- Sr2MnGaO4.78F1.22 (P4/mmm, powder, tetragonal perovskite, apical; equatorial Ga-(O,F) bonds are shorter, for Ga-O): bond length (experimental) 2.016 Å
- LaFe4Sb12 (Im-3, filled skutterudite, for La-Sb): bond length (experimental) 3.41 Å
- Gd (P63/mmc, hcp, for Gd-Gd): bond length (experimental) 3.622 Å
- V6O11 (Magnéli, metallic phase, V6-V6 sites, metallic phase, for V-V, 298 K): bond length (experimental) 2.82 Å